CuAlGaO₄
Energy gap: 1.87 eV

Ta₃Al
Energy gap: 0 eV

LuAG
Energy gap: 7.0 eV

lithium aluminide
Energy gap: 0 eV